composition & method & unit cell \\
\hline
PdSb (NiAs type) & experiment & a = 4.08 Å, c = 5.59 Å \\
CaSiO3 (monoclinic) & experiment & a = 15.36 Å, b = 7.29 Å, c = 7.08 Å \\
FePO4(H2O)2 (phosphosiderite) & experiment & a = 5.3 Å, b = 9.79 Å, c = 8.67 Å \\
Ca2Al2SiO7(H2O)8 (AFm) & experiment & a = 5.75 Å, c = 37.64 Å \\
PbIn2S4 (orthorhombic) & experiment & a = 11.69 Å, b = 3.85 Å, c = 13.76 Å \\
FeS2 (Pa-3, pyrite) & experiment & a = 5.41 Å \\
NH4Ce(SO4)2(H2O)4 (monoclinic) & experiment & a = 8.82 Å, b = 19.01 Å, c = 6.71 Å \\
Np (Im-3m, γ, cubic) & experiment & a = 3.52 Å \\
MgTiO3 (R-3, ilmenite, 298 K) & experiment & a = 5.05 Å, c = 13.89 Å \\
Mg3Ni20P6 (Fm-3m, C6Cr23 type) & experiment & a = 11.11 Å \\
Co5Te9 (B8-C6 (NiAs-CdI2 type), 64.29 at.% Te) & experiment & a = 3.8 Å, c = 5.41 Å \\
Cu2MnSiS4 (orthorhombic) & experiment & a = 7.54 Å \\